ZnTe (absorption edge) was studied experimentally, and its optical gap equals 2.1 eV.

LaTaON2 (powder, perovskite, diffuse reflectance) was studied experimentally, and its optical gap equals 1.9 eV.

As measured, As2Se3 (amorphous, film, 60 nm film, Tauc-Lorentz fit, spectroscopic ellipsometry) is found to have an optical gap of 1.8 eV.

As measured, C (amorphous, film, diamondlike carbon, sputtered from graphite target, low hydrogen) is found to have an optical gap of 0.9 eV.